Measured properties

When Al2O3 (R-3c, corundum, from room-temperature elastic data, elastic, 298 K) is measured, the Debye temperature is 1026 K.
Researchers measured Tl (hexagonal, mean characteristic temperature) and found that its Debye temperature is 100 K.
When Ni (limit at 0 K, elastic) is measured, the Debye temperature is 476 K.
Researchers measured Tl (chosen to fit specific heat at 100-300 K, calorimetric, 100 to 300 K) and found that its Debye temperature is 96 K.
Researchers measured Ag (298 K) and found that its Debye temperature is 221 K.
Researchers measured W0.75Re0.25 (Im-3m, A2 (bcc), low-temperature limit, calorimetric) and found that its Debye temperature is 351 K.
When Ga (from data between one third of the Debye temperature and the Debye temperature, resistivity) is measured, the Debye temperature is 205 K.
When KI (Fm-3m, rock salt, from Hill average velocities, elastic, 295 K) is measured, the Debye temperature is 129.9 K.
When Ir (from specific heat between half and 1.5 times theta, calorimetric) is measured, the Debye temperature is 285 K.
When Tl4PbTe3 (polycrystal) is measured, the Debye temperature is 120 K.
When Cd is measured, the Debye temperature is 155 K.
Researchers measured KBr (from elastic constants measured near 0 K, elastic) and found that its Debye temperature is 173 K.
When CaF2 (Fm-3m, fluorite, calorimetric) is measured, the Debye temperature is 508 K.
Researchers measured Rb (from specific heat at T near half the Debye temperature, calorimetric) and found that its Debye temperature is 60 K.
Researchers measured Cu (fcc, from low-temperature heat capacity, calorimetric) and found that its Debye temperature is 342 K.
When Ni (fitted where Cv is about half the Dulong-Petit value, calorimetric) is measured, the Debye temperature is 375 K.
Researchers measured CoO (Fm-3m, rock salt, elastic, 303 K) and found that its Debye temperature is 524.5 K.
Researchers measured Pt (from Debye-type fit to thermal expansion) and found that its Debye temperature is 236 K.
When KBr (calorimetric) is measured, the Debye temperature is 172 K.
When Bi (from specific heat at moderately high temperatures, calorimetric) is measured, the Debye temperature is 111 K.
When Sr (approximate value) is measured, the Debye temperature is 140 K.
When MnO (elastic, 300 K) is measured, the Debye temperature is 534 K.
When Sc (α, calorimetric, 0 K) is measured, the Debye temperature is 345.3 K.
When InSb (measured at about half the Debye temperature) is measured, the Debye temperature is 200 K.